Values from experiment

Sr (sublimation energy of the metal) | experimental | cohesive energy 39.7 kcal/mol
S (enthalpy of atomisation at 298 K, 298 K) | experimental | cohesive energy 65.7 kcal/mol
Na (Im-3m, bcc, heat of atomization at 0 K, 0 K) | experimental | cohesive energy 25.9 kcal/mol
CeS | experimental | cohesive energy 288.83 kcal/mol